As measured, Ge (Fd-3m, diamond, 297 K) is found to have a linear thermal expansion coefficient of 5.6 10⁻⁶/K.
Si3N4 (ceramic, α) was studied experimentally, and its linear thermal expansion coefficient equals 2.5 10⁻⁶/K.
As measured, TiN (cubic, 866 to 1700 K) is found to have a linear thermal expansion coefficient of 9 10⁻⁶/K.
Al2O3 (along c, 293 K) was studied experimentally, and its linear thermal expansion coefficient equals 5.6 10⁻⁶/K.